Measured properties

| formula | refractive index, experimental |
|---|---|
| FeSiO3 (at 589 nm, clinoferrosilite, synthetic, greatest principal value) | 1.792 |
| Mn (at 578 nm) | 2.59 |
| GaP (at 6500 nm) | 2.995 |
| Si | 3.46 |
| Mn2SeBr2 (mean index, yellow-grey form) | 1.64 |
| TiO2 (powder, rutile) | 2.76 |
| Ca16Al8(OH)54(CO3)(H2O)21 (at 589 nm, hydrocalumite, greatest principal value) | 1.557 |
| Na0.2Ca0.8Al1.8Si2.2O8 (at 589 nm, plagioclase (bytownite), least principal value) | 1.569 |
| BaF2 (at 10000 nm) | 1.4 |
| KAlSi2O6 (at 589 nm, leucite, tetragonal, in the basal plane) | 1.508 |
| InAs (F-43m, sphalerite, far infrared, below TO phonon (static), 298 K) | 3.89 |
| Al2O3 (at 630 nm, trigonal) | 1.76 |
| B2O3 (amorphous, fusion-formed glass) | 1.464 |
| PbS2O6(H2O)4 (at 589 nm) | 1.635 |
| La(NO3)3(H2O)4 (at 589 nm, middle principal value) | 1.568 |
| MgCl2(H2O)6 (at 589 nm, bischofite, monoclinic, greatest principal value) | 1.528 |